Experiment gives TiO2 (I41/amd, anatase, specific gravity) a density of 3.87 g/cm³.
Experiment gives HgGa2S4 a density of 4.95 g/cm³.
Experiment gives Sn6Bi2Se9 (orthorhombic, calculated from X-ray cell) a density of 6.51 g/cm³.
Experiment gives SiO2 (amorphous, film, grown in oxygen) a density of 2.23 g/cm³.
Experiment gives Cu2CoGeSe4 (orthorhombic, calculated from X-ray cell) a density of 5.58 g/cm³.
Experiment gives Y2Se3 a density of 5.13 g/cm³.
Experiment gives Ag2HgI4 a density of 5.93 g/cm³.
Experiment gives Na2Si22O41(OH)8(H2O)6 (kenyaite, calculated from X-ray cell) a density of 2.33 g/cm³.
Experiments find that Rb2O2 (273 K) has a density of 3.65 g/cm³.
Experiment gives CaIn2S4 (Fd-3m, spinel) a density of 4.198 g/cm³.
Experiments find that Rb2KVF6 (Fm-3m, powder, elpasolite) has a density of 3.59 g/cm³.
Experiments find that TlClO4 (orthorhombic, 293 K) has a density of 4.959 g/cm³.